Reported measurements

- CrSb2 (Pnnm, marcasite/loellingite type, for Cr, 4 K): ordered moment (lab-measured) 1.94 μB
- Mn (α, site I, for Mn): ordered moment (lab-measured) 1.9 μB
- YBa2Cu3O6 (low temperature, for Cu): ordered moment (lab-measured) 0.64 μB
- BaMnF4 (low-temperature antiferromagnetic phase, moment in ab plane 9 degrees from b, for Mn): ordered moment (lab-measured) 4.8 μB